{"formula": "FeCrP (andreyivanovite)", "source": "experimental", "unit cell": "a = 5.833 Å, b = 3.569 Å, c = 6.658 Å"}
{"formula": "Cd(NH3)6(BF4)2 (Fm-3m, K2PtCl6 type)", "source": "experimental", "unit cell": "a = 11.38 Å"}
{"formula": "KMg4(PO4)3 (orthorhombic)", "source": "experimental", "unit cell": "a = 16.361 Å, b = 9.562 Å, c = 6.171 Å"}
{"formula": "Ge8Sb2Te6Se5 (cubic)", "source": "experimental", "unit cell": "a = 5.987 Å"}